| Material | Band gap (eV) |
|---|---|
| VI3 | 0.7 |
| Pb2V2Se2O11 | 2.39 |